Reported measurements

Measurements on Pt (at 589 nm) yield a reflectance of 72 %.